Experimental results

compound, source, elastic constant C12 [GPa]
ZnSe (average of literature data), experimental, 53
"SiO2 (α-quartz, 293 K)", experimental, 7.1
Al72Pd19.5Mn8.5 (icosahedral quasicrystal), experimental, 73
TiO2 (tetragonal), experimental, 173
Al (493.2 K), experimental, 59
Hg3In2Te6 (77 K), experimental, 26
"Cu (Fm-3m, fcc)", experimental, 125
Ta (298 K), experimental, 156
Mg2SiO4 (orthorhombic), experimental, 64
"La3Ga5SiO14 (P321, langasite)", experimental, 105
"Ag (adiabatic, 0 K)", experimental, 97
"Cu (cubic, adiabatic, 298 K)", experimental, 121